| formula | refractive index, lab-measured |
|---|---|
| Al2SiO4F1.654(OH)0.346 (at 589 nm, topaz, least principal value) | 1.6123 |
| Ca3(B3O3(OH)6)2(H2O)2 (C2/c, at 589 nm, nifontovite, greatest principal value) | 1.584 |
| Ca2Mn2B4O7(OH)6 (at 589 nm, roweite, single listed value) | 1.66 |
| Ca3Si2O7 (at 589 nm, middle principal value) | 1.645 |
| Ca3(AsO4)2(H2O)11 (P-1, at 589 nm, phaunouxite, middle principal value) | 1.542 |
| ZrO2 (at 633 nm) | 2.1 |
| YAlO3 (at 633 nm, least principal value) | 1.923 |
| ZnO (at 589 nm, zincite, least principal value) | 2.013 |
| Ba(UO2)2(PO4)2(H2O)6 (at 589 nm, greatest principal value) | 1.621 |
| ZrO2 (at 589 nm, cubic, cubic zirconia) | 2.18 |
| RbI (extrapolated to infinite wavelength) | 1.605 |
| Ca2Fe5Si8O22(OH)2 (at 589 nm, ferroactinolite, anisotropic crystal) | 1.68 |
| NaCl (at 1014 nm) | 1.5319 |
| MgB6O10(H2O)5 (Pbca, at 589 nm, aksaite, middle principal value) | 1.503 |
| LaSr(CO3)2(OH)(H2O) (Pnma, at 589 nm, ancylite-(La), natural mineral, part Ce for La, least principal value) | 1.64 |
| Ge (Fd-3m, diamond) | 3.95 |
| Na2SO4 (at 589 nm, orthorhombic, greatest principal value, 298 K) | 1.484 |
| Ca5(PO4)3Cl (at 589 nm, in the basal plane) | 1.6684 |
| CoSiF6(H2O)6 (at 656 nm, in the basal plane) | 1.3817 |
| GaN (P63mc, wurtzite) | 2.48 |
| BaNa2MnTiB2Si6O20 (at 589 nm, tienshanite, along c) | 1.653 |
| CaTiSiO5 (C2/c, at 589 nm, titanite, least principal value) | 1.86 |
| NaAlSi2O6 (C2/c, at 589 nm, jadeite, natural crystal, least principal value) | 1.654 |
| Pt (at 886 nm) | 3.1 |
| InSb (at 4300 nm) | 3.99 |
| As2Se3 (amorphous, glass) | 2.7 |
| GeS (at 589 nm) | 3.267 |
| CsIn(SO4)2(H2O)12 (at 431 nm, alum, relative to air, 290 to 295 K) | 1.4756 |
| La3Ga5SiO14 (typical value, along c) | 1.91 |
| CaSiO3 (amorphous, at 589 nm) | 1.628 |
| YbF3 (film, at 600 nm, e-beam evaporated) | 1.52 |
| Ca2.50Na0.84K0.06Al6.11Si11.94O36(H2O)16.98 (levyne, in the basal plane) | 1.498 |